Reported measurements

[lab-measured] SiC (F-43m, zinc blende, for Si-C): bond length = 1.9 Å
[lab-measured] CuPb2(OH)(CrO4)(PO4) (vauquelinite, mean over CrO4 tetrahedron, for Cr-O): bond length = 1.6 Å
[lab-measured] VO2 (diaspore structure, metal-metal distance within a column, for V-V): bond length = 2.9 Å
[lab-measured] BaMg2Si2 (I4/mmm, ThCr2Si2 type, for Si-Si): bond length = 2.5 Å
[lab-measured] TaS3 (P21/m, monoclinic, Ta I-S(1), cap, for Ta-S): bond length = 2.6 Å
[lab-measured] KCu(CN)2 (P21/c, one of two inequivalent cyanide groups, for C-N): bond length = 1.1 Å
[lab-measured] Ag2F (anti-CdI2 type, for Ag-F): bond length = 2.5 Å
[lab-measured] S (R-3, S6 (cyclohexasulfur), for S-S): bond length = 2.1 Å